composition, source, Young's modulus [GPa]
"BeO (ceramic, 1073 K)", measured, 276